{"formula": "ThO2 (298.15 K)", "source": "measured", "heat capacity [J/(mol K)]": 62}
{"formula": "Pt (specific heat relative to water = 1, historical 1819 measurement)", "source": "measured", "heat capacity [J/(mol K)]": 26}
{"formula": "AlN (P63mc, wurtzite, 300 K)", "source": "measured", "heat capacity [J/(mol K)]": 30}
{"formula": "BP (298.15 K)", "source": "measured", "heat capacity [J/(mol K)]": 30}
{"formula": "Al (Fm-3m, fcc, 293 K)", "source": "measured", "heat capacity [J/(mol K)]": 24}
{"formula": "SiO2 (quartz, 298 K)", "source": "measured", "heat capacity [J/(mol K)]": 45}
{"formula": "Cr (Im-3m, bcc, 293 K)", "source": "measured", "heat capacity [J/(mol K)]": 23}
{"formula": "VI3 (298 K)", "source": "measured", "heat capacity [J/(mol K)]": 100}